V₄O₇ possesses a band gap of 0.15 eV.

La(OH)SO₄ is an insulator. Its band gap is 5.18 eV.